Experimental results

Ag2In2SiSe6 (monoclinic) | lab-measured | monoclinic angle β 109 °
Mg(HSO4)2 (P2_1/n setting) | lab-measured | monoclinic angle β 100 °
LiB5H2O9 (P21/a setting, 293 K) | lab-measured | monoclinic angle β 91 °
KV3O8 | lab-measured | monoclinic angle β 97 °
Rb0.30MoO3 (blue bronze, I-centred monoclinic cell) | lab-measured | monoclinic angle β 94 °
Y2CoMnO6 (double perovskite) | lab-measured | monoclinic angle β 90 °
O2 (α, below 23.9 K) | lab-measured | monoclinic angle β 133 °
Al2Si2O5(OH)4(H2O)2 (halloysite) | lab-measured | monoclinic angle β 100 °
Cu1.97S (djurleite) | lab-measured | monoclinic angle β 90 °
CuBr2 (CuBr2 type, monoclinic) | lab-measured | monoclinic angle β 121 °
AgNaMn2Fe(PO4)3 (alluaudite type) | lab-measured | monoclinic angle β 115 °
K0.8Mg0.7Fe1.4Si3.6Al0.4O10(OH)2 (celadonite) | lab-measured | monoclinic angle β 100 °
NaCr(SiO3)2 (diopside type) | lab-measured | monoclinic angle β 107 °
Pb9Sb8S21 (semseyite) | lab-measured | monoclinic angle β 106 °
ZnMoO4(H2O)2 | lab-measured | monoclinic angle β 91 °
Se3S5 (gamma-sulfur type, monoclinic, approximate composition, prepared from S:Se = 5:3) | lab-measured | monoclinic angle β 124 °
Fe5C2 (χ, Mn5C2 type) | lab-measured | monoclinic angle β 98 °
SrGa2Ge2O8 (paracelsian type) | lab-measured | monoclinic angle β 90 °
Ca(NH4)3P3O10(H2O)2 | lab-measured | monoclinic angle β 103 °
Ni3Cl2.1(OH)3.9(H2O)4 (powder) | lab-measured | monoclinic angle β 101 °
Na8Sn2(Ge2S6)2 (monoclinic) | lab-measured | monoclinic angle β 106 °
Pb2P2S6 (monoclinic) | lab-measured | monoclinic angle β 92 °
Mg0.76Mn1.24BO4 (warwickite, monoclinic distorted) | lab-measured | monoclinic angle β 86 °
TlPbAs2SbS6 (jentschite, monoclinic) | lab-measured | monoclinic angle β 108 °
NaMoO3F | lab-measured | monoclinic angle β 110 °
AsS (realgar) | lab-measured | monoclinic angle β 107 °
LiFeSi2O6 (clinopyroxene) | lab-measured | monoclinic angle β 110 °
Ti2Ba(P2O7)2 | lab-measured | monoclinic angle β 103 °
Na3TaF8 | lab-measured | monoclinic angle β 121 °
Cu6Sn5 (monoclinic) | lab-measured | monoclinic angle β 99 °
Eu2O2I | lab-measured | monoclinic angle β 118 °
Cu4FeGe2S7 (monoclinic) | lab-measured | monoclinic angle β 99 °